Measured properties

Q: What Curie temperature has been measured for Sr2Fe0.97V0.03MoO6 (polycrystal, in 0.05 T; partial B-site antisite disorder)?
A: 395 K.

Q: What Curie temperature has been measured for La0.65Pb0.35MnO3 (Pm-3m, film, cubic perovskite)?
A: 354 K.

Q: What Curie temperature has been measured for Pt0.98Co0.02?
A: 22.8 K.

Task: give the experimental result for Fe (with small amount of dissolved tungsten).
Answer: Curie temperature 1043 K